Reported measurements

Experiments find that MnFeP0.5As0.4Si0.1 (on cooling, first-order transition, 0.01 T) has a Curie temperature of 292 K.
Experiments find that La0.5Pr0.2Sr0.3Mn0.9Ti0.1O3 has a Curie temperature of 123 K.
Experiment gives Pd0.99Fe0.01 (Fm-3m, fcc) a Curie temperature of 39 K.
Experiment gives Ho a Curie temperature of 19.5 K.
Experiment gives Co75B10Si15 (polycrystal, hcp) a Curie temperature of 675 K.
Experiments find that Fe0.03Pt0.97 has a Curie temperature of 32 K.
Experiments find that Dy (α′, mean of cooling and warming) has a Curie temperature of 90.5 K.
Experiments find that CuCr0.3Rh1.7Se4 (Fd-3m, spinel) has a Curie temperature of 80 K.
Experiments find that MnAl (P4/mmm, L1_0) has a Curie temperature of 650 K.
Experiment gives Ni0.83Fe0.17 a Curie temperature of 805 K.
Experiments find that CrO2 (tetragonal) has a Curie temperature of 395 K.
Experiments find that La0.7Sr0.3MnO3 (perovskite, approximate, maximum over composition, stated for x = 0.3-0.4) has a Curie temperature of 360 K.
Experiments find that Fe3N has a Curie temperature of 548 K.
Experiment gives EuS (film, thin film) a Curie temperature of 13.5 K.
Experiment gives Eu0.8Gd0.2Te (very high saturation fields, possibly canted or clustered spins) a Curie temperature of 10 K.
Experiment gives FeOOH (δ, approximate) a Curie temperature of 440 K.